Experiments find that TiO1.25 (I4/m, ordered tetragonal superstructure, long annealed at 700 and 400 C) has a unit cell of a = 6.594 Å.

Experiment gives LiB3O5 a unit cell of c = 5.139 Å.

Experiments find that Gd2O3 (Ia-3, bixbyite) has a unit cell of a = 10.813 Å.

Experiments find that K2(VO)3(PO4)2F2(H2O)2 has a unit cell of a = 7.298 Å, b = 8.929 Å, c = 10.09 Å.